Measured properties

In the laboratory, KBr (at 589 nm, cubic, 298 K) shows a refractive index of 1.559.

In the laboratory, KCo(NH3)2(NO2)4 (least principal value) shows a refractive index of 1.7.

In the laboratory, LiNbO3 (at 529.1 nm, in the basal plane) shows a refractive index of 2.3241.

According to lab measurements, GaAs (film, sputtered, IR) has a refractive index of 3.3.